- MgF2 (at 0.1-40 MHz, along c): static permittivity (measured) 4.9
- Ba0.95Ca0.05Ti0.92Zr0.08O3 (ceramic): static permittivity (measured) 2200
- Ca0.66La0.34Ti0.66Ga0.34O3 (ceramic, at microwave frequency): static permittivity (measured) 48
- Ba4(Sm0.5Nd0.5)9.33Ti18O54 (ceramic, at 3.75 GHz): static permittivity (measured) 82
- Ba8Ta6ZnO24 (ceramic, microwave frequency): static permittivity (measured) 29
- BaTiO3 (eps33, constant stress (free), along c): static permittivity (measured) 168
- SiO2 (epsilon22 component, at 94 GHz, in the basal plane, 298 K): static permittivity (measured) 4.4
- CdS (along 40° rotated Y): static permittivity (measured) 9.3
- PrAlO3 (ceramic, perovskite, at microwave frequency): static permittivity (measured) 23
- SiC (table mostly at 300 K): static permittivity (measured) 9.6
- Ba0.917Ca0.083TiO3 (ceramic, poled ceramic, free (constant stress), perpendicular to poling axis, in the basal plane): static permittivity (measured) 1280
- SiO2 (amorphous, silica glass, at 1 MHz, 293 K): static permittivity (measured) 3.8
- KF (at 1 kHz, 293 K): static permittivity (measured) 5.3
- Ca3SnSi2O9 (ceramic, microwave frequency, sintered at 1400 C): static permittivity (measured) 8.4
- BaTiTa2Nb2O13 (ceramic, at 5.2 GHz): static permittivity (measured) 45
- BN (film, at 100 kHz, sputtered, 298 K): static permittivity (measured) 3.8
- RbCl0.8Br0.2 (298 K): static permittivity (measured) 5.1
- Ta2O5 (film): static permittivity (measured) 23
- Gd2O3 (film, approximate, grown by ultrahigh vacuum vapor deposition): static permittivity (measured) 14
- Pb0.7Ca0.3ZrO3 (ceramic, at microwave frequencies): static permittivity (measured) 132
- Sm2BaCu0.5Zn0.5O5 (ceramic, at 10.6 GHz): static permittivity (measured) 13
- BaTiO3 (film, at 1 GHz, doped with 1 mol% W, epitaxial on LaAlO3): static permittivity (measured) 406
- Hf2AlO5.5 (amorphous, film, solution-processed, Hf/Al = 2:1): static permittivity (measured) 12
- PbZrO3 (ceramic, 423 K): static permittivity (measured) 166